Experimental results

Experiments find that Zn (P63/mmc, at 550 nm, hcp) has an extinction coefficient of 3.71.